Measured properties

When (ZrO2)0.97(Y2O3)0.03 (P42/nmc, ceramic, tetragonal, spark plasma sintered, 4-5% porosity, 200 g load) is measured, the Vickers hardness is 11.8 GPa.
When ZrB2 (ceramic, hot pressed, fully dense) is measured, the Vickers hardness is 15 GPa.
When PbO is measured, the Vickers hardness is 0.8 GPa.
Researchers measured BN (cubic) and found that its Vickers hardness is 40 GPa.
Researchers measured Zr2O(PO4)2 (ceramic, β, about 96% dense) and found that its Vickers hardness is 5.9 GPa.
Researchers measured Al2O3 (ceramic) and found that its Vickers hardness is 21.9 GPa.
Researchers measured Y3Al5O12 (Ia-3d, ceramic, garnet) and found that its Vickers hardness is 13.4 GPa.
When YRe0.5Cr0.5B4 (load 0.49 N, 298 K) is measured, the Vickers hardness is 42.48 GPa.
When Ti2SnC (polycrystal, 211 MAX phase, 10 N load) is measured, the Vickers hardness is 3.5 GPa.
When SiC (polycrystal) is measured, the Vickers hardness is 26.1 GPa.
When Si ((111) face, Meyer hardness, 1.08 HV) is measured, the Vickers hardness is 11.34 GPa.
Researchers measured Al2O3 and found that its Vickers hardness is 20.58 GPa.
Researchers measured Si3N4 (ceramic, hot-pressed, 10 vol% Al2O3+Y2O3 sintering additives, 0.84% porosity) and found that its Vickers hardness is 19.9 GPa.
Researchers measured C (Fd-3m, diamond, nominal value) and found that its Vickers hardness is 100 GPa.
Researchers measured TiC (298 K) and found that its Vickers hardness is 32 GPa.